Reported measurements

## GaAs (along [110])
Experimental results
Young's modulus: 121.5 GPa

## Si3N4 (ceramic)
Experimental results
Young's modulus: 296 GPa

## BaSnO3 (Pm-3m, ceramic, cubic perovskite)
Experimental results
Young's modulus: 244 GPa

## Mo (polycrystal, powder metallurgy)
Experimental results
Young's modulus: 316 GPa